Measured properties

CaPb3 (AuCu3 type) by measurement -> unit cell a = 4.891 Å
H2O (ice) by measurement -> unit cell a = 4.514 Å, c = 7.352 Å